Values from experiment

Experiment gives C (polycrystal, diamond, CVD film) a band gap of 5.5 eV. Experiments find that SiC (P63mc, 4H, indirect, 0 K) has a band gap of 3.2 eV. Experiments find that ZnS (α) has a band gap of 3.8 eV. Experiments find that ZnIn2Se4 has a band gap of 2.0 eV. Experiments find that InSb (direct, near 0 K, 0 K) has a band gap of 0.24 eV. Experiment gives AlSb (intrinsic, 300 K) a band gap of 1.6 eV. Experiment gives Cs2Hg6S7 (direct, undoped) a band gap of 1.63 eV. Experiments find that AlP has a band gap of 2.5 eV. Experiments find that ZnO (P63mc, wurtzite, free from donors, approximate, 298 K) has a band gap of 3.2 eV. Experiment gives PbS (0 K) a band gap of 0.3 eV. Experiments find that C (Fd-3m, film, diamond, CVD diamond film) has a band gap of 5.5 eV. Experiments find that AgCl (Fm-3m, sodium chloride structure) has a band gap of 3.25 eV.